Q: What linear thermal expansion coefficient has been measured for Ti (approximate value, 273 to 373 K)?
A: 9 10⁻⁶/K.

Task: give the experimental result for CeS1.33 (293 to 1273 K).
Answer: linear thermal expansion coefficient 12.3 10⁻⁶/K